composition & method & unit cell \\
\hline
U (β, 1045 K) & experiment & a = 10.772 Å, c = 5.655 Å \\
Eu1.90Ce0.10CuO4 (I4/mmm, ceramic, T' structure) & experiment & a = 3.906 Å, c = 11.866 Å \\
Mn4N (powder, perovskite type) & experiment & a = 3.868 Å \\
Cs3CoI4NO3 (Pnma setting) & experiment & a = 10.078 Å, b = 11.621 Å, c = 14.336 Å \\
La2CuO4 (orthorhombic, distorted K2NiF4 type, reported as Abma, a < b) & experiment & b = 5.402 Å \\
PbPd3 (cubic (fcc)) & experiment & a = 4.024 Å \\
LiInS2 (orthorhombic) & experiment & a = 6.893 Å, b = 8.058 Å, c = 6.482 Å \\
ZrFe1.25Cr0.75 (powder, hexagonal Laves, ZrCr2 type) & experiment & a = 4.98 Å, c = 8.16 Å \\
(NH4)2SiF6 (J1_1 (K2PtCl6 type)) & experiment & a = 8.37 Å \\
BaSi2O4(OH)2(H2O)2 (krauskopfite) & experiment & a = 8.46 Å, b = 10.622 Å, c = 7.837 Å \\
KLaF4 (P-62m, hexagonal) & experiment & a = 6.526 Å, c = 3.791 Å \\
Ga4Nd9 (I4/m, Ga4Sm9 type) & experiment & a = 12.001 Å, c = 5.121 Å \\
Cu1.70Cd0.05Te (primitive cubic, high-temperature phase, formed at 528 C, 801 K) & experiment & a = 6.092 Å \\
HgBiSr7Cu2SbO15 & experiment & a = 7.68 Å, b = 11.555 Å, c = 8.879 Å \\
NdNi0.6Ga3.4 (I4/mmm, BaAl4 type) & experiment & a = 4.213 Å, c = 10.12 Å \\
FeNi (P4/mmm, tetrataenite, tetraauricupride type, primitive tetragonal cell, Z=1) & experiment & a = 2.533 Å, c = 3.582 Å \\
HgAl2Te4 (defect chalcopyrite structure uncertain, 298 K) & experiment & a = 6.004 Å, c = 12.11 Å \\
Na3NbF5O2(HF2) & experiment & a = 6.703 Å, b = 14.982 Å, c = 14.092 Å \\
ThV2O6 (P42/mnm, trirutile) & experiment & a = 5.056 Å, c = 9.49 Å \\
Rb2Te(S2O3)2(H2O)1.5 (orthorhombic) & experiment & a = 21.14 Å, b = 9.35 Å, c = 12.46 Å \\
La0.3Sr0.7Ti0.7Co0.3O3 (Pm-3m, powder, cubic perovskite, 1173 K) & experiment & a = 3.945 Å \\
Mg2Tb (P63/mmc, MgZn2 type) & experiment & a = 6.051 Å, c = 9.807 Å \\
HgS (α, cinnabar) & experiment & a = 4.149 Å, c = 9.495 Å \\
Li2VPO4F (monoclinic) & experiment & a = 7.226 Å, b = 7.945 Å, c = 7.308 Å \\